| compound | density [g/cm³], experimental |
|---|---|
| MgAl7O11.5 (Fd-3m, spinel, synthetic, composition approximate) | 3.63 |
| ErOF | 8.65 |
| MoBe12 (ceramic, 298 K) | 3 |
| NdB6 | 4.94 |
| BaF2 (doped with 0.2 mol% Ce) | 4.89 |
| Bi2S3 | 6.82 |
| H3PO4 (195 K) | 2.021 |
| C (C60 fullerite) | 1.65 |